Reported measurements

compound	work function (measured) [eV]
Al	4.02
CeB6 (Richardson plot)	2.59
W (pure tungsten filament, Richardson constant A = 72 A/cm2 K2)	4.52
NiO (film, polycrystalline thin film)	6.3
Zr (P63/mmc, hcp, 298.15 K)	4.1
Pd ((110) face)	5.2
V	4.44
W (thermionic cathode material)	4.52
VB2 (probably effective work function, type uncertain)	3.88
Fe (approximate, surface-state dependent)	4.63
W ((124) face)	4.33
Nb (average of many determinations)	3.99
HfSe2 (film, 6-monolayer MBE film on AlN)	5.5
Re (mean of literature values, surface cleanliness less certain)	4.97
Cu	4.77
Sc (P63/mmc, hcp)	3.23
Th	3.36
Ni (Fm-3m, (111) face, fcc)	5.22
Zr (P63/mmc, hcp)	4.05
Cs11O3 (approximate)	1.35
Ta	4.25
TiC	3.35
Tm	3.12
Fe ((100) face)	4.67